CaF2 (F 1s, for F) | experimental | core-level binding energy 685 eV
Sb (3d3/2, relative to valence band top, for Sb) | experimental | core-level binding energy 537.7 eV
SrF2 (F 1s, for F) | experimental | core-level binding energy 684.7 eV
Co(NH3)6Cl3 (2p3/2, for Co) | experimental | core-level binding energy 781.8 eV